composition & method & magnetic order \\
\hline
La0.70Sr0.30MnO3 (rhombohedral) & experiment & ferromagnetic \\
La2MnCoO6 & experiment & ferromagnetic \\
VBr2 (P-3m1, CdI2 type, three-sublattice) & experiment & antiferromagnetic \\
YBa2Cu3O6.2 & experiment & antiferromagnetic \\
Dy (helical antiferromagnetic at higher temperature) & experiment & ferromagnetic \\
La0.5Ca0.5MnO3 (CE-type, charge-ordered, below 135 K) & experiment & antiferromagnetic \\
Er (ferromagnetic helicoid) & experiment & ferromagnetic \\
Ba6Eu2Al8Si36 (type I clathrate) & experiment & ferromagnetic \\
Mn3Ge (P63/mmc, powder, DO19, triangular, coplanar Mn moments, with weak ferromagnetism) & experiment & antiferromagnetic \\
FeCr2O4 (spinel, spiral components at low temperature) & experiment & ferrimagnetic \\
GdFe4P12 (Im-3, filled skutterudite) & experiment & ferromagnetic \\
FeO (rock-salt, type II fcc order) & experiment & antiferromagnetic \\
Ni(NO3)2(H2O)2 & experiment & antiferromagnetic \\
TmCoSi2 (Cmcm, CeNiSi2 type) & experiment & antiferromagnetic \\
Fe (Im-3m, bcc) & experiment & ferromagnetic \\
NdRh2Si2 (4.2 K) & experiment & antiferromagnetic \\
NiFe2O4 (spinel, collinear Néel type, 4.2 K) & experiment & ferrimagnetic \\
EuB5.79C0.21 (spiral order found at nearby x = 0.20) & experiment & antiferromagnetic \\
Er (hexagonal, conical) & experiment & ferromagnetic \\
MnGeO3 (high-pressure phase) & experiment & antiferromagnetic \\
U3Sn5 (polycrystal) & experiment & ferromagnetic \\
Gd0.62Cu0.38 (amorphous, film, 4.2 K) & experiment & ferromagnetic \\
Mn(OH)2 (P-3m1, trigonal, noncollinear) & experiment & antiferromagnetic \\
NiMnSb (half-Heusler) & experiment & ferromagnetic \\